{"formula": "Hf0.06Nb0.94 (Im-3m, bcc, 300 K)", "source": "measured", "elastic constant C44 [GPa]": 29.3}